Experimental results

In the laboratory, BaAl2Si3O10(H2O)4 (at 589 nm, eddingtonite, least principal value) shows a refractive index of 1.541.

According to lab measurements, SiO2 (at 589 nm, tridymite, natural low tridymite, minor Na, K, Al likely, middle principal value) has a refractive index of 1.484.

According to lab measurements, Be3Al2Si6O18 (at 589 nm, beryl, low-alkali variety, in the basal plane) has a refractive index of 1.568.

According to lab measurements, SiO2 (at 198 nm, quartz, along c, 296 K) has a refractive index of 1.6639.

According to lab measurements, Ag (at 600 nm, bulk sample, 298 K) has a refractive index of 0.05.

In the laboratory, Al5(SO4)(PO4)(OH)10(H2O)8 (at 589 nm, hotsonite, greatest principal value) shows a refractive index of 1.521.

According to lab measurements, As2S3 (film, visible) has a refractive index of 2.66.

According to lab measurements, MgSO4(H2O)7 (at 656.3 nm, epsomite, least principal value) has a refractive index of 1.4305.

According to lab measurements, FeAl2(SO4)4(H2O)22 (at 589 nm, middle principal value) has a refractive index of 1.486.

According to lab measurements, KNbO3 (at 632.8 nm, along c) has a refractive index of 2.3291.

According to lab measurements, LiF (at 2200 nm) has a refractive index of 1.38.

In the laboratory, NiSO4(H2O)7 (at 589 nm, morenosite) shows a refractive index of 1.489.

In the laboratory, Cu (film, at 284 nm) shows a refractive index of 1.45.

In the laboratory, LiAlSi2O6 (at 589 nm, spodumene (kunzite), least principal value) shows a refractive index of 1.65.

In the laboratory, Fe3(OH)3(PO4)2(H2O)5 (at 589 nm, least principal value) shows a refractive index of 1.662.

In the laboratory, SiO2 (amorphous, film, at 2000 nm) shows a refractive index of 1.44.

According to lab measurements, CsBrO3 (at 589 nm, hexagonal, along c) has a refractive index of 1.601.

In the laboratory, Mg2(PO4)(OH) (at 589 nm, holtedahlite, along c) shows a refractive index of 1.597.

In the laboratory, Y3Al5O12 (at 1000 nm, garnet, doped with 1 at% Nd) shows a refractive index of 1.82.

According to lab measurements, Ca5(PO4)3F (at 589 nm, apatite, natural crystal from Minot, decolourised by heating to 320 C, along c) has a refractive index of 1.6317.

In the laboratory, AlN (at 589 nm, hexagonal) shows a refractive index of 2.2.

According to lab measurements, Sc2Si2O7 (at 589 nm, least principal value) has a refractive index of 1.754.

In the laboratory, CaSO4 (at 589 nm, anhydrite, orthorhombic) shows a refractive index of 1.576.

In the laboratory, Bi4Ge3O12 (at 405 nm, cubic) shows a refractive index of 2.213.